Reported measurements

As measured, Sn (tetragonal, approximate) is found to have a Debye temperature of 195 K. As measured, K (from elastic constants extrapolated to 0 K, elastic, 0 K) is found to have a Debye temperature of 90.9 K.